{"formula": "ZrSe3 (monoclinic)", "source": "experimental", "unit cell": "a = 5.41 Å, b = 3.77 Å, c = 9.45 Å"}
{"formula": "TlBa2CaCu2O7", "source": "experimental", "unit cell": "a = 3.857 Å, c = 12.754 Å"}
{"formula": "Tm2O3 (Ia-3, Mn2O3 type)", "source": "experimental", "unit cell": "a = 10.5 Å"}
{"formula": "PbTiO3 (tetragonal perovskite, 298 K)", "source": "experimental", "unit cell": "a = 3.902 Å, c = 4.156 Å"}
{"formula": "Cu5Ag11Pb76Sb71As25S224 (hayyanite)", "source": "experimental", "unit cell": "a = 8.193 Å, b = 43.05 Å, c = 28.63 Å"}
{"formula": "Dy6MnGe2S14 (P63, hexagonal)", "source": "experimental", "unit cell": "c = 5.75 Å"}
{"formula": "Ge (Fd-3m, powder, diamond)", "source": "experimental", "unit cell": "a = 5.654 Å"}
{"formula": "Y2SiO5 (Ce-doped, 298 K)", "source": "experimental", "unit cell": "a = 14.458 Å, b = 6.749 Å, c = 10.455 Å"}
{"formula": "ScN (Fm-3m, NaCl type)", "source": "experimental", "unit cell": "a = 4.505 Å"}
{"formula": "GdCa2Fe3Ge2O12 (Ia-3d, garnet)", "source": "experimental", "unit cell": "a = 12.389 Å"}
{"formula": "K4V(CN)6NO(KOH)0.5(H2O)0.5 (P-4)", "source": "experimental", "unit cell": "a = 9.035 Å, c = 9.153 Å"}
{"formula": "Ti0.45Ir0.55 (CuAuI type)", "source": "experimental", "unit cell": "a = 4.09 Å, c = 3.52 Å"}
{"formula": "Ni10P3Sn5 (powder, T3, triclinic Ni10P3Sn5 type)", "source": "experimental", "unit cell": "b = 8.425 Å"}
{"formula": "LaAlO3 (perovskite, pseudocubic lattice parameter)", "source": "experimental", "unit cell": "a = 3.793 Å"}
{"formula": "CdSe (P63mc, wurtzite)", "source": "experimental", "unit cell": "a = 4.29 Å, c = 7.03 Å"}
{"formula": "Co2HfSn (298 K)", "source": "experimental", "unit cell": "a = 6.218 Å"}
{"formula": "K7.2Er3.6(SO4)9 (powder, monoclinic, unique axis c)", "source": "experimental", "unit cell": "a = 13.302 Å, b = 18.081 Å, c = 13.284 Å"}
{"formula": "MnAl2O4 (Fd-3m, partially inverse spinel)", "source": "experimental", "unit cell": "a = 8.242 Å"}
{"formula": "Ta5Si3 (P63/mcm, Mn5Si3 type)", "source": "experimental", "unit cell": "a = 7.459 Å, c = 5.215 Å"}
{"formula": "SiO2 (MX-1 tridymite, modulated structure, 295 K)", "source": "experimental", "unit cell": "a = 8.6 Å, b = 15.02 Å, c = 16.43 Å"}
{"formula": "SnNMn3 (cubic, 298 K)", "source": "experimental", "unit cell": "a = 4.06 Å"}
{"formula": "MgSO4(H2O) (kieserite)", "source": "experimental", "unit cell": "a = 6.89 Å, b = 7.61 Å, c = 7.63 Å"}
{"formula": "U (α)", "source": "experimental", "unit cell": "a = 2.85 Å, b = 5.86 Å, c = 4.95 Å"}
{"formula": "MnAs (pyrrhotite type, just above the 45 C transition, 318 K)", "source": "experimental", "unit cell": "a = 3.666 Å, c = 5.702 Å"}